Researchers measured SiO2 (amorphous, Type III, wet synthetic) and found that its Young's modulus is 70 GPa.

When MoSi2 (ceramic, about 5% porosity) is measured, the Young's modulus is 406.9 GPa.

Researchers measured Al2O3 (fully dense) and found that its Young's modulus is 415 GPa.

When NaCl (Fm-3m, rock salt, along [100]) is measured, the Young's modulus is 41.1 GPa.

Researchers measured Be and found that its Young's modulus is 296.5 GPa.

Researchers measured Al2O3 (ceramic, cold pressed, 99.9% grade) and found that its Young's modulus is 390 GPa.

Researchers measured Fe (α (bcc), along [100]) and found that its Young's modulus is 135 GPa.

When Cu0.9426Mn0.0574 (290 K) is measured, the Young's modulus is 124.1 GPa.